Measured properties

TiO2 (P42/mnm, rutile, along c) by measurement -> static permittivity 171
Sr0.35Ba0.65(Y0.5Nb0.5)O3 (ceramic, at microwave frequencies) by measurement -> static permittivity 34
KBr (at 100 kHz, 298 K) by measurement -> static permittivity 4.87
CdBr2 (at 0.5 MHz, 293 K) by measurement -> static permittivity 8.6
ZnO (film, clamped, sputtered single-crystal film on Si, along c) by measurement -> static permittivity 10.9
Bi0.5Pb0.5Gd0.025Fe0.475Ti0.5O3 (ceramic, tetragonal perovskite, at 100 kHz, 298 K) by measurement -> static permittivity 130.5
PbMg0.1933Nb0.3867Ti0.42O3 (tetragonal perovskite, single-domain, constant stress, along c, 298 K) by measurement -> static permittivity 660
Se (amorphous, static or low frequency) by measurement -> static permittivity 6.13